Measured properties

## CaFe0.85Co0.15AsH (P4/nmm, ZrCuSiAs structure)
Measured results
unit cell: c = 8.22 Å

## PuP (Fm-3m, NaCl type)
Measured results
unit cell: a = 5.66 Å

## NbS2 (3R)
Measured results
unit cell: a = 3.33 Å, c = 17.81 Å

## H (P63/mmc, β, hcp, low-temperature solid)
Measured results
unit cell: a = 3.78 Å, c = 6.16 Å